Experimental results

## Ba10Fe8Pt2Cl2O25 (P63/mmc, 10H)
Lab-measured results
unit cell: a = 5.803 Å, c = 24.997 Å

## Co (powder, hcp, cold-pressed mixture with W)
Lab-measured results
unit cell: a = 2.514 Å